Rh (initial density of shock-compression samples) by measurement -> density 12 g/cm³
Cu (native mineral) by measurement -> density 8.9 g/cm³
Mg2SiO4 (forsterite, natural, lowest-iron sample) by measurement -> density 3.2 g/cm³
MgAl2O4 (Fd-3m, ceramic, spinel, optical grade) by measurement -> density 3.6 g/cm³